Reported measurements

formula	diffusion prefactor D0 (lab-measured) [cm²/s]
Al2O3 (diamond paste finished surface, magnitude raised by surface damage, for O)	1120
Ge (for In, 973 to 1128 K)	33
Si (buried Sb layer, B-doped epitaxial layer and substrate, for Sb, 1423 to 1528 K)	363
V (Im-3m, bcc, for V, 997 to 1915 K)	0.29
Ag0.9825Cu0.0175 (polycrystal, for Ag, 973 to 1163 K)	0.66
Si (intrinsic, neutral vacancy term, for As)	0.066
Ge (combined data cover 730-930 C, for Ge)	7.8
Sm2O3 (self-diffusion, 99.9% pure, for O)	9.2e-06
Zr (polycrystal, α, very low N content, for N, 773 to 973 K)	0.56
Ge (for Zn)	0.4
Al (dilute, for Cu)	0.65
Nb (polycrystal, for O, 823 to 1373 K)	0.0037
Ni (for Si, 1070 to 1250 K)	11
Ti (α, for H, 923 to 1123 K)	0.015
Tl (beta, for Tl, 503 to 553 K)	0.7
Mg2SiO4 (MgSiO3 buffered, for Mg, along [010], 1373 to 1658 K)	0.35
Nb (below -50 C, dilute H limit, for H)	9e-05
Fe (bcc, for Fe)	118
Si (interstitial diffusion, for Ni, 1073 to 1573 K)	0.002
SiO2 (quartz, for Li, along c, 573 to 773 K)	0.0069
Al (polycrystal, for Al, 573 to 923 K)	2.2
Pd (Fm-3m, fcc, for D)	0.0017
Th (for N, 1118 to 1763 K)	0.0021
Ni (polycrystal, for Sn, 973 to 1623 K)	0.83
Be (for Cu, in the basal plane, 973 to 1273 K)	0.42
Ti (Im-3m, β, for Cr, 1173 to 1523 K)	0.005
PbSe (Fm-3m, rock-salt, for Pb, 673 to 1073 K)	4.98e-06
Zr (polycrystal, α, for Ag, 1037 to 1120 K)	0.0051
Ag0.7Zn0.3 (polycrystal, for Zn, 773 to 973 K)	0.46
Si (for Sb)	0.2
ZnS (zinc pressure 1 atm, for Zn, 1213 to 1303 K)	15000
Cd (P63/mmc, for Cd, along c, 420 to 587 K)	0.12